Laboratory data

compound & method & bulk modulus [GPa] \\
\hline
ThSe & experiment & 125 \\
(C59N)2 (hexagonal, isothermal) & experiment & 21.5 \\
Ni2SiO4 (Fd-3m, spinel, pressure derivative assumed 4) & experiment & 227 \\
KCl0.402Br0.598 (adiabatic, 373 K) & experiment & 15.89 \\
Eu & experiment & 8.3 \\
CdTe & experiment & 42.4 \\
Fe (300 K) & experiment & 168.3 \\
Na (298 K) & experiment & 6.2 \\
CuMoO4 (P-1, powder, γ, third-order Birch-Murnaghan fit, B0' = 3.1) & experiment & 68 \\
NaCl (from single-crystal elastic constants, 295 K) & experiment & 24.7 \\
Pb (isothermal, 240 K) & experiment & 43.3 \\
ZnCl2 (low-pressure phase) & experiment & 15.1 \\
Al (293 K) & experiment & 73.2 \\
C (diamond) & experiment & 441.5 \\
Cu & experiment & 133.5 \\
Mg65Cu25Gd10 (amorphous) & experiment & 45.1 \\
Sn (cast) & experiment & 58.2 \\
InAs (F-43m, zincblende) & experiment & 58.1 \\
Ni2SiO4 (Fd-3m, ringwoodite (spinel), K' fixed at 4.0) & experiment & 227 \\
MgO (Fm-3m, rock-salt) & experiment & 153 \\
Al (isothermal, 223 K) & experiment & 75.591 \\
Al2O3 (300 K) & experiment & 252 \\
Mg1.8Fe0.2SiO4 (Pnma, olivine, isothermal, 600 K) & experiment & 121.2 \\
KBr & experiment & 15.8 \\
Be & experiment & 125.57 \\
CuCl (F-43m, cubic ZnS type, mean cation polyhedral modulus, equals crystal's by symmetry) & experiment & 40 \\
K (Im-3m, bcc) & experiment & 3.7 \\
EuO (Fm-3m) & experiment & 92 \\
SiO2 (amorphous, isothermal) & experiment & 36.5 \\
CaSi2O5 (C2/c, titanite A2/a, isothermal, A2/a phase stable above about 0.2 GPa, K' fixed at 4) & experiment & 178.2 \\
CsNO3 & experiment & 19.2 \\
ErS (isothermal) & experiment & 101.5 \\